{"formula": "Y2Fe14BH3 (K1, 293 K)", "source": "experimental", "magnetic anisotropy constant [MJ/m³]": 0.28}
{"formula": "Pr2Fe14B (effective K1, 4.2 K)", "source": "experimental", "magnetic anisotropy constant [MJ/m³]": 24}
{"formula": "Fe3O4 (spinel, 300 K)", "source": "experimental", "magnetic anisotropy constant [MJ/m³]": -0.013}
{"formula": "FePt (film, L10, Ku, partially ordered S = 0.53, deposited at 200 C)", "source": "experimental", "magnetic anisotropy constant [MJ/m³]": 0.76}
{"formula": "Gd0.21(Fe0.77Co0.23)0.79 (amorphous, film, uniaxial Ku, positive for perpendicular easy axis, evaporated film, 298 K)", "source": "experimental", "magnetic anisotropy constant [MJ/m³]": 0.022}
{"formula": "EuO (K1)", "source": "experimental", "magnetic anisotropy constant [MJ/m³]": -0.036}
{"formula": "Lu2Fe14B (P42/mnm, 4.2 K)", "source": "experimental", "magnetic anisotropy constant [MJ/m³]": 0.94}
{"formula": "CuFe2O4 (spinel)", "source": "experimental", "magnetic anisotropy constant [MJ/m³]": -0.0063}
{"formula": "CuFe2O4 (288 K)", "source": "experimental", "magnetic anisotropy constant [MJ/m³]": -0.0063}
{"formula": "Ga0.144Fe2.837O4 (K1, 290 K)", "source": "experimental", "magnetic anisotropy constant [MJ/m³]": -0.0114}
{"formula": "Ni50.4Mn27.2Ga22.5 (10M martensite)", "source": "experimental", "magnetic anisotropy constant [MJ/m³]": 0.172}
{"formula": "CoFe2O4 (spinel, 293 K)", "source": "experimental", "magnetic anisotropy constant [MJ/m³]": 0.38}